{"formula": "Ge (diamond structure)", "source": "experimental", "melting point [°C]": 937}